compound & method & activation energy of diffusion [kJ/mol] \\
\hline
Fe (γ (fcc), for N) & experiment & 146 \\
Pt (for H, 600 to 900 K) & experiment & 24.7 \\